Reported measurements

| compound | superconducting temperature [K], measured |
|---|---|
| Nb3Sn (Pm-3n, A15) | 17.5 |
| Na0.3CoO2(H2O)1.3 (approximate maximum reached during sample ageing; varies with O vacancies) | 4.5 |
| RbOs2O6 (Fd-3m, beta-pyrochlore) | 6.3 |
| Mo6S6Br2 (PbMo6S8 type, approximate) | 13.8 |
| SnTa2V | 3.7 |
| Bi1.64Pb0.36Sr2CaCu2O8 (polycrystal, Bi-2212, onset; zero resistivity only below 72 K) | 102 |
| Nb3Al (Pm-3n, A15, conductor, rapidly quenched then transformed from bcc solid solution, fine grains) | 17.8 |
| La1.85Ba0.15CuO4 (I4/mmm, tetragonal K2NiF4 type, resistive onset, approximate) | 35 |
| HgBa2Ca2Cu3O8 (underdoped) | 120 |
| Re0.15W0.85 (Im-3m, A2) | 2.4 |
| Y0.7Ca0.3Ba2Cu2.85Ni0.15O7 (ceramic, nominal composition, oxygen content 7-delta) | 71.3 |
| Bi2Sr2CaCu2O8 (Bi2212) | 89 |
| Bi2Sr2CaCu2O8 (ceramic) | 90 |
| Tl2Ba1.0Sr1.0CaCu2O8 (onset) | 90 |
| CaAlSi (cubic Laves) | 2.6 |
| YBa2(Cu0.95Co0.05)3O7 (approximate; annealed in high-pressure oxygen; oxygen content nominal (7-delta)) | 80 |
| HgBa2CaCu2O6 (film, Hg-1212, epitaxial) | 128 |
| BiPt (P63/mmc, B8_1) | 1.21 |
| Cr0.6Ir0.4 (hexagonal, c.p.) | 0.4 |
| NdO0.7F0.3BiS2 | 5.2 |
| NbN (film) | 13.5 |
| YBa1.7Sr0.3Cu3O7 (ceramic, orthorhombic distorted perovskite, onset; oxygen content 7-y, y not determined; sintered in air) | 91 |
| V1.95Nb0.05Zr (C15 at room temperature, structurally transformed on cooling) | 8.27 |
| La (α) | 4.6 |
| Li0.25Sr2CuO2I2 (polycrystal, electrochemically Li-intercalated) | 4.5 |
| Zr | 0.52 |
| YBa2Cu3O6.8 (ceramic, orthorhombic) | 94 |
| YBa2Cu3O7 | 95 |
| Bi2Sr2CaCu2O8.25 | 96 |
| HgBa2Ca2Cu3O8 (film, Hg-1223, 266 nm thick film, made by cation exchange) | 132 |
| LuRh2 (Fd-3m, C15) | 1.3 |
| BeB2.75 (structure not AlB2 type) | 0.7 |